[lab-measured] Zn2SiO4 (298 K): standard entropy = 131 J/(mol K)
[lab-measured] Ta2O5 (298 K): standard entropy = 143.2 J/(mol K)
[lab-measured] ZnF2 (P42/mnm, rutile): standard entropy = 74 J/(mol K)
[lab-measured] SiS2 (298 K): standard entropy = 80.3 J/(mol K)
[lab-measured] Bi2O3 (298 K): standard entropy = 151.2 J/(mol K)
[lab-measured] Mo (Im-3m, bcc, 298.15 K): standard entropy = 28.66 J/(mol K)
[lab-measured] Na3VO4 (298 K): standard entropy = 190 J/(mol K)
[lab-measured] Te2P2O9 (298 K): standard entropy = 249.1 J/(mol K)
[lab-measured] SrUO4 (α, 298.15 K): standard entropy = 153.2 J/(mol K)
[lab-measured] PtTe (298 K): standard entropy = 81.2 J/(mol K)
[lab-measured] Na2SO4 (α, rhombic, 298 K): standard entropy = 149 J/(mol K)
[lab-measured] ZrO2 (monoclinic): standard entropy = 51 J/(mol K)
[lab-measured] U3O8 (298.15 K): standard entropy = 282.55 J/(mol K)
[lab-measured] SbCl3 (orthorhombic, 298 K): standard entropy = 184 J/(mol K)
[lab-measured] Nd2Se3 (298.15 K): standard entropy = 224.1 J/(mol K)
[lab-measured] NaHSO4 (298.15 K): standard entropy = 113 J/(mol K)
[lab-measured] FeOOH (298.15 K): standard entropy = 60.38 J/(mol K)
[lab-measured] B (298.15 K): standard entropy = 5.834 J/(mol K)
[lab-measured] MnO (Fm-3m, NaCl type, 298 K): standard entropy = 59.8 J/(mol K)
[lab-measured] BeS (298 K): standard entropy = 37 J/(mol K)
[lab-measured] Sb2Se3 (298 K): standard entropy = 211.4 J/(mol K)
[lab-measured] RbF (298 K): standard entropy = 77.7 J/(mol K)
[lab-measured] CaHPO4 (298 K): standard entropy = 117.2 J/(mol K)
[lab-measured] HgO (298 K): standard entropy = 70.28 J/(mol K)